Experiment gives Fe3O4 (Cc, monoclinic Cc, octahedral Fe2+-like sites, average of 3, below Verwey transition, for Fe) a hyperfine field of 36.23 T.
Experiment gives Y2Fe14B (4e site, for Fe, 4.2 K) a hyperfine field of 32 T.
Experiment gives Fe2O3 (γ (maghemite), Fe site with isomer shift 0.50 mm/s, for Fe, 77 K) a hyperfine field of 52 T.
Experiments find that Fe3Si (site B, component in multiphase sample, possibly amorphous, for Fe) has a hyperfine field of 30.5 T.
Experiment gives BaCo0.2Zn0.2Ti0.4Fe11.2O19 (P63/mmc, polycrystal, M-type hexaferrite (magnetoplumbite), 12k' component of 12k site, for Fe, 298 K) a hyperfine field of 41.4 T.
Experiment gives Fe23Zr6 (Fm-3m, Fe1 site (4b), for Fe, 298 K) a hyperfine field of 16 T.
Experiment gives Fe (Im-3m, bcc, nanocrystalline bcc-Fe phase in partly crystallised Fe-Ni-Zr-B amorphous ribbon annealed at 470 °C, for Fe) a hyperfine field of 33 T.
Experiment gives Sr0.7Nd0.3Fe10.7Co0.3O19 (P63/mmc, powder, magnetoplumbite, 2b site, nominal Fe-deficient composition, for Fe, 298 K) a hyperfine field of 41.1 T.
Experiments find that Fe3O4 (powder, magnetite, tetrahedral A site, natural magnetite in granite, for Fe, 298 K) has a hyperfine field of 49.3 T.
Experiment gives Ni (fcc, mean field at Fe probe in Ni, for Fe) a hyperfine field of 26.1 T.
Experiment gives FePd (P4/mmm, L1_0, ordered, for Fe, 4.2 K) a hyperfine field of 28.1 T.
Experiments find that Fe0.75Co0.25 (polycrystal, α, bcc, average field, α phase of two-phase alloy, about 0.4 at% Nb dissolved, nominal Co fraction, for Fe, 300 K) has a hyperfine field of 37 T.